Experimental results

[experimental] Fe (polycrystal, electrolytic): longitudinal speed of sound = 5950 m/s
[experimental] SrSO4 (celestite): longitudinal speed of sound = 5280 m/s
[experimental] Fe (Im-3m, bcc, 293 K): longitudinal speed of sound = 5950 m/s
[experimental] ZrO2 (ceramic, sample density 5.70 g/cm3): longitudinal speed of sound = 7020 m/s
[experimental] W (polycrystal, bcc): longitudinal speed of sound = 5208 m/s
[experimental] Zn4Si2O7(OH)2(H2O) (hemimorphite, near a-c plane; along = direction cosines, along [0.939,-0.018,-0.343], 298 K): longitudinal speed of sound = 5348 m/s
[experimental] PbTe (Fm-3m, rock salt, along [100], 300 K): longitudinal speed of sound = 3620 m/s
[experimental] Ni: longitudinal speed of sound = 6030 m/s
[experimental] Zn4Si2O7(OH)2(H2O) (hemimorphite, near b-c plane; along = direction cosines, along [-0.007,0.964,0.265], 298 K): longitudinal speed of sound = 6393 m/s
[experimental] PbNb2O6 (ceramic, poled piezoelectric ceramic): longitudinal speed of sound = 3300 m/s
[experimental] AlN (film, oriented film): longitudinal speed of sound = 11300 m/s
[experimental] Si: longitudinal speed of sound = 9101 m/s